Reported measurements

SnO (298 K) | experimental | heat capacity 11 cal/(mol K)
LiAlO2 (298 K) | experimental | heat capacity 16 cal/(mol K)
NbF5 (298 K) | experimental | heat capacity 32 cal/(mol K)
NaBH4 (298 K) | experimental | heat capacity 21 cal/(mol K)
TlNO3 (α, constant value from heat content, 298-334 K, 298 to 334 K) | experimental | heat capacity 24 cal/(mol K)
FeSi (298 K) | experimental | heat capacity 11 cal/(mol K)
H3PO4 (298 K) | experimental | heat capacity 26 cal/(mol K)
Th (Fm-3m, fcc) | experimental | heat capacity 6.5 cal/(mol K)